Researchers measured GaN (p-type, with WSiN) and found that its Schottky barrier for holes is 0.8 eV.

Researchers measured SiC (P63mc, (0001) face, 4H, annealed at 300 C, with Ti) and found that its Schottky barrier for holes is 2.07 eV.

Researchers measured SiC (P63mc, 6H, p-type, CVD tungsten, before annealing, ideality factor 1.51, with W, 298 K) and found that its Schottky barrier for holes is 1.8 eV.

Researchers measured GaSe (with Cu) and found that its Schottky barrier for holes is 0.68 eV.

When GaAs (vacuum-cleaved surface, with Al, 298 K) is measured, the Schottky barrier for holes is 0.5 eV.

Researchers measured Si ((100) face, p-type, polycrystalline contact, with Y) and found that its Schottky barrier for holes is 0.68 eV.

Researchers measured Si ((100) face, silicide film annealed at 500 C, with ErSi2) and found that its Schottky barrier for holes is 0.74 eV.

When SiC (P63mc, (0001) face, 4H, p-type, annealed 500 C 30 min, ideality 1.08, with TiW) is measured, the Schottky barrier for holes is 1.91 eV.

Researchers measured Si ((100) face, 1e+17 carriers per cm³, p-type; effective barrier lowered by about 10% facets at inhomogeneous epitaxial interface, with NiSi2) and found that its Schottky barrier for holes is 0.5 eV.

When WSe2 (6 nm thick flake, extracted assuming 1.3 eV gap, with Pd) is measured, the Schottky barrier for holes is 0.48 eV.

Researchers measured SiC (P63mc, 6H, p-type, linear fit in T, with Ni, 300 K) and found that its Schottky barrier for holes is 2.18 eV.

Researchers measured Si (p-type, with Ti) and found that its Schottky barrier for holes is 0.75 eV.

When SiC (4H, before anneal, with Ni) is measured, the Schottky barrier for holes is 1.31 eV.

When SiC (P63mc, (0001) face, 4H, annealed at 300 C, with Au) is measured, the Schottky barrier for holes is 1.56 eV.

When Si ((001) face, laterally homogeneous, image-force corrected, with Ir) is measured, the Schottky barrier for holes is 0.25 eV.

Researchers measured Si (p-type, with Au) and found that its Schottky barrier for holes is 0.32 eV.

Researchers measured SiC (P63mc, 4H, p-type, with Ni, 573 K) and found that its Schottky barrier for holes is 1.23 eV.

When Si (p-type) is measured, the Schottky barrier for holes is 0.32 eV.

When GaAs (p-type, with Bi) is measured, the Schottky barrier for holes is 0.61 eV.

Researchers measured Si (p-type, (111) and (100) faces, with Au) and found that its Schottky barrier for holes is 0.25 eV.

Researchers measured Si (p-type, with GdSi2) and found that its Schottky barrier for holes is 0.71 eV.

When C (Fd-3m, film, diamond, boron-doped, oxygen-plasma treated surface, nitrogen-doped Si:W alloy contact) is measured, the Schottky barrier for holes is 1.9 eV.

Researchers measured CuInSe2 (effective barrier height, with Al) and found that its Schottky barrier for holes is 0.8 eV.

When HfO2 (film, monoclinic, insulator valence band maximum below TiN Fermi level, with TiN) is measured, the Schottky barrier for holes is 3.7 eV.